Experiments find that CaBr2 (tetragonal) has a melting point of 1015 K.
Experiments find that Cr3Si has a melting point of 2043 K.
Experiment gives AlI3 (hexagonal) a melting point of 462 K.
Experiments find that LuCl3 (γ) has a melting point of 1165 K.
Experiment gives SiO2 (β-cristobalite) a melting point of 1983 K.
Experiment gives WO3 (tetragonal) a melting point of 1746 K.
Experiments find that Hg2Br2 has a melting point of 680.15 K.
Experiment gives S4N4 a melting point of 453.15 K.
Experiments find that Ne (solid, at 1 atm) has a melting point of 24.48 K.
Experiment gives WC a melting point of 2990 K.
Experiments find that Li2Si2O5 (incongruent, within 1 K of liquidus) has a melting point of 1306 K.
Experiment gives Na2Fe2O4 a melting point of 1618 K.
Experiment gives MgO a melting point of 3173 K.
Experiment gives HAuBr4(H2O)5 a melting point of 300.15 K.
Experiments find that Ga (A11) has a melting point of 303 K.
Experiments find that CaB4O7 has a melting point of 1263 K.
Experiments find that Na2B4O7 (anhydrous borax) has a melting point of 1014 K.
Experiments find that Nd (cI) has a melting point of 1289 K.
Experiments find that TiC (approximate) has a melting point of 3410 K.
Experiment gives CaZrSiO5 a melting point of 1855 K.
Experiment gives Al2O3 (R-3c, Cr2O3 type) a melting point of 2325 K.
Experiment gives AgAlTe2 a melting point of 1002 K.
Experiment gives FeB a melting point of 1920 K.
Experiments find that Kr (solid, at 1 bar) has a melting point of 115.4 K.